Task: give the experimental result for Al2O3 (ceramic, 99% Al2O3 ceramic, at 1 MHz).
Answer: static permittivity 9.8

Q: What static permittivity has been measured for AgF (low temperature)?
A: 11.

Q: What static permittivity has been measured for Nd2BaZn0.7Cu0.3O5 (ceramic, at microwave frequency)?
A: 21.

Q: What static permittivity has been measured for Bi1.5ZnTa1.5O7 (Fd-3m, ceramic, cubic pyrochlore, low frequency)?
A: 73.